In the laboratory, ZnF2 (299.42 K) shows a heat capacity of 65.82 J/(mol K).
In the laboratory, C (Fd-3m, diamond, 298 K) shows a heat capacity of 6.07 J/(mol K).